Reported measurements

formula, source, unit cell
"AcCl3 (P63/m, Y(OH)3 type)", experimental, "a = 7.63 Å, c = 4.56 Å"
Au82Mg26 (hP108), experimental, "a = 14.93 Å, c = 9.44 Å"
CdCl2 (CdCl2 type), experimental, a = 3.85 Å
PrPdSn (TiNiSi type), experimental, "a = 7.47 Å, b = 4.68 Å, c = 7.98 Å"
Tc (hexagonal), experimental, "a = 2.74 Å, c = 4.39 Å"
"SmCo12B6 (R-3m, SrNi12B6 type, 298 K)", experimental, a = 9.43 Å
CaSn(BO3)2, experimental, "a = 4.86 Å, c = 15.95 Å"
"Pr1.11Fe4B4 (Fe-B sublattice subcell of composite structure, 298 K)", experimental, c = 3.91 Å
Na3AlSiTe4 (monoclinic), experimental, "a = 7.47 Å, b = 4.34 Å, c = 8.52 Å"
Nd3B3N6 (trigonal), experimental, c = 6.94 Å
"Al4Mn (decagonal quasicrystal, period along tenfold axis, rounded, along c)", experimental, c = 12 Å
Na6P6O18(H2O)6, experimental, "a = 11.58 Å, b = 18.54 Å, c = 10.48 Å"
"Ga2Te3 (F-43m, zinc blende, cation-vacancy zinc-blende cell)", experimental, a = 5.89 Å
K2Mn3S4 (orthorhombic), experimental, "a = 5.83 Å, b = 11.11 Å, c = 13.49 Å"
"HBr (IV, 85 K)", experimental, "a = 5.46 Å, b = 5.64 Å, c = 6.11 Å"
Al2BeO4 (chrysoberyl), experimental, "a = 5.48 Å, b = 4.43 Å, c = 9.41 Å"
"Tc2Al (I4/mmm, MoSi2 type)", experimental, "a = 2.98 Å, c = 9.48 Å"
Sm2AlO3N (tetragonal), experimental, "a = 3.69 Å, c = 12.37 Å"
"TlYbSe2 (R-3m, α-NaFeO2 type)", experimental, "a = 4.12 Å, c = 23.25 Å"
"Bi1.7Pb0.3Sr2Ca2Cu3O10 (powder, 2223, nominal composition, oxygen content not determined)", experimental, "a = 5.4 Å, b = 5.4 Å, c = 37.1 Å"
Nb3B4 (Ta3B4 type), experimental, "a = 3.31 Å, b = 14.11 Å, c = 3.14 Å"
"Zr0.963Y0.037O1.9815 (film, tetragonal t, in multiphase coating annealed 1000 h at 1200 C, 3.4 wt% yttria)", experimental, "a = 3.6 Å, c = 5.18 Å"
UN (fcc), experimental, a = 4.89 Å
CdY4S7 (Y5S7 type), experimental, a = 12.7 Å
"Bi0.7Pb0.3Mn0.7Ti0.3O3 (cubic perovskite, 298 K)", experimental, a = 3.95 Å
LiMn2O4 (spinel), experimental, a = 8.25 Å
"Yb3C (Fm-3m, NaCl type)", experimental, a = 4.99 Å
"Ga2Pu (P6/mmm, AlB2 type)", experimental, "a = 4.25 Å, c = 4.11 Å"
"K2CrO4 (β, hexagonal, 978 K)", experimental, "a = 6.12 Å, c = 8.24 Å"
"Ti6Ni16Si7 (Fm-3m, G phase, Mg6Mn23 type)", experimental, a = 11.22 Å
"SiO2 (α-quartz, natural quartz from fault breccia, residually strained)", experimental, "a = 4.9 Å, c = 5.39 Å"
MgSO4(H2O) (kieserite), experimental, "a = 6.89 Å, b = 7.61 Å, c = 7.63 Å"